composition & method & activation energy of diffusion [eV] \\
\hline
InAs (for Sn) & experiment & 1.2 \\
Ni (for Ni) & experiment & 2.9 \\
Al (for Cu) & experiment & 1.5134 \\
Si (Fd-3m, diamond cubic, self-interstitial contribution to self-diffusion only, for Si) & experiment & 4.95 \\
Nb (for D) & experiment & 0.129 \\
Al (for Al) & experiment & 1.48 \\
Fe (dilute, for Mo, 1184 to 1665 K) & experiment & 2.5228 \\
Nb (for Fe, 1663 to 2168 K) & experiment & 3.05 \\
Fe2SiO4 (olivine, M1 site, for Mg, 1173 to 1373 K) & experiment & 2.16 \\
Nb (bcc, mean of literature values, for O) & experiment & 1.2 \\
Cu (for H) & experiment & 0.4 \\
Ti0.95Nb0.05 (for Nb, 1203 to 1533 K) & experiment & 1.29 \\
AgBr (dilute solution, for Na, 453 to 723 K) & experiment & 1.23 \\
Cu (for Zn) & experiment & 1.9774 \\
Zn (for Zn, along c) & experiment & 0.93 \\
CoSi2 (Fm-3m, polycrystal, CaF2 type, Ge tracer used in lieu of Si, for Ge, 973 to 1373 K) & experiment & 3.23 \\
Ti (Im-3m, β, below about 1200 C, for Fe) & experiment & 1.3009 \\
Nb (bcc, mean of literature values, for Nb) & experiment & 4.3 \\
CaAl2Si2O8 (anorthite, exchange with O2 at 0.1 MPa, for O, 1124 to 1571 K) & experiment & 2.4459 \\
Ge (for As, 773 to 973 K) & experiment & 2.41 \\
Ta (below -75 C, dilute H, for H) & experiment & 0.04 \\
MgO (for Ge) & experiment & 4 \\
SiO2 (amorphous, bulk vitreous silica, for Na, 403 to 553 K) & experiment & 1.52 \\
CaF2 (approximate, above about 900 C, neutron-irradiated, gas release, for Ar) & experiment & 3 \\